{"formula": "NdNH4P4O12 (monoclinic, PrNH4P4O12 type)", "source": "measured", "unit cell": "a = 7.88 Å, b = 12.55 Å, c = 10.65 Å"}
{"formula": "Ni2P (P-62m, Fe2P type)", "source": "measured", "unit cell": "c = 3.38 Å"}
{"formula": "CsPd2F5 (CsPd2F5 type)", "source": "measured", "unit cell": "a = 6.53 Å, b = 7.81 Å, c = 10.77 Å"}
{"formula": "BaNa2Nb5O14F (P4/mbm, tetragonal)", "source": "measured", "unit cell": "a = 12.37 Å, c = 3.93 Å"}